[measured] MgO (Fm-3m, rocksalt, for Mg-O): bond length = 2.105 Å
[measured] LiBO2 (high-pressure, mean over BO4 tetrahedra, for B-O): bond length = 1.47 Å
[measured] Pa (tetragonal, for Pa-Pa): bond length = 3.25 Å
[measured] BN (P63mc, wurtzite, average over the four bonds, for B-N): bond length = 1.57 Å
[measured] K3Mn(CN)5NO(H2O)2 (monoclinic, for Mn-N): bond length = 1.66 Å
[measured] CaWO4 (I41/a, scheelite, four shorter of eight Ca-O bonds, for Ca-O): bond length = 2.438 Å
[measured] Ni0.66Mo6Se8 (P-1, triclinic, mean distance, for Mo-Se): bond length = 2.57 Å
[measured] U (Im-3m, bcc, for U-U, 1078 K): bond length = 3.058 Å
[measured] CuS (covellite, Cu(2)-S(1) bond, for Cu-S, 298 K): bond length = 2.34 Å
[measured] Ca2VO4Cl (mean V-O in VO4 tetrahedron, for V-O): bond length = 1.707 Å
[measured] Y2SiO5 (X1, monoclinic, average over Y2 site (seven-coordinated), for Y-O): bond length = 2.39 Å
[measured] CaPt(CN)4(H2O)5 (Pt-Pt spacing along chain, for Pt-Pt): bond length = 3.38 Å
[measured] SrSi (Cmcm, CrB type, for Si-Si): bond length = 2.51 Å
[measured] MgSiO3 (R-3, ilmenite type, shorter of two distances, for Mg-O): bond length = 1.99 Å
[measured] Zn2P2O7 (β, average, bridging O, for P-O): bond length = 1.57 Å
[measured] Eu3SiO5 (Sr3SiO5 type, mean over 10-coordinated Eu site, for Eu-O): bond length = 2.83 Å